Values from experiment

compound	Young's modulus (measured) [GPa]
Cu (polycrystal, fcc)	118.6
Cd (P63/mmc, close-packed hexagonal)	55.2
(ZrO2)0.97(Y2O3)0.03 (ceramic, 298 K)	200
La	37.5
Hf0.25Nb0.25Ta0.25Zr0.25C (fcc lattice)	598
Pd (Fm-3m, fcc)	137
KPb2Cl5 (monoclinic, along [100])	29.9
Al2O3 (R-3c, ceramic, corundum, sintered)	357.94